Values from experiment

| composition | unit cell, measured |
|---|---|
| LuRh3B2 (ErIr3B2 type) | a = 5.353 Å, b = 9.276 Å, c = 3.089 Å |
| K2Mn5Sb3O16 (tetragonal) | a = 10.24 Å, c = 3.11 Å |
| Co2P (C23) | a = 6.66 Å, c = 3.53 Å |
| Zn(OH)2 (ε) | a = 5.17 Å, b = 8.547 Å, c = 4.93 Å |
| Ni (cubic, 300 K) | a = 3.52 Å |
| CuTaS3 (oP20, CuTaS3 type) | a = 9.49 Å, b = 3.53 Å, c = 11.82 Å |
| AgCd (Pm-3m, β', B2, phase below 210 °C) | a = 3.33 Å |
| YbBa2Cu3O6.71 (orthorhombic, as prepared under 1 atm O2) | a = 3.799 Å, b = 3.873 Å, c = 11.65 Å |
| Ti0.333Fe0.242Al0.425 (298 K) | a = 12.08 Å |
| HfSiSe (tetragonal) | a = 3.63 Å, c = 8.32 Å |
| Bi2Se3 (R-3m, film, Se-deficient film on InP(111), Bi2Se3 target, 298 K) | c = 28.39 Å |
| KCl (298 K) | a = 6.28 Å |